Values from experiment

Cr (film, 50 nm thick film) | lab-measured | thermal conductivity 0.29 W/(cm K)
Zr (20 K) | lab-measured | thermal conductivity 0.461 W/(cm K)
Dy (along b, 298 K) | lab-measured | thermal conductivity 0.1 W/(cm K)
AlSb (F-43m, polycrystal, zincblende, 500 K) | lab-measured | thermal conductivity 0.33 W/(cm K)
C (Fd-3m, diamond, type IIa, isotopically purified 12C, averaged literature data, 450 K) | lab-measured | thermal conductivity 17.9 W/(cm K)
ZrO2 (ceramic, 298 K) | lab-measured | thermal conductivity 0.0195 W/(cm K)
Si3N4 (ceramic, β, hot-pressed, 298 K) | lab-measured | thermal conductivity 0.3 W/(cm K)
CaTiO3 (327.4 K) | lab-measured | thermal conductivity 0.0341 W/(cm K)
V (4.2 K) | lab-measured | thermal conductivity 0.0135 W/(cm K)
W (194 K) | lab-measured | thermal conductivity 1.78 W/(cm K)
Cu (representative value for magnet conductor, 77 K) | lab-measured | thermal conductivity 5.5 W/(cm K)
GaAs0.45Sb0.55 (lattice part, hot pressed, 300 K) | lab-measured | thermal conductivity 0.08 W/(cm K)
Y3Fe5O12 (specimen cross-section 2.31 mm2, along [321], 2.5 K) | lab-measured | thermal conductivity 0.0137 W/(cm K)
TiB2 (hexagonal) | lab-measured | thermal conductivity 0.66 W/(cm K)
W (at least 99.9% pure, 3000 K) | lab-measured | thermal conductivity 0.915 W/(cm K)